Al₄SiO₈'s band gap is 7.7 eV. Tl₂SiSe₃ is a semiconductor. Its band gap is 2.1 eV.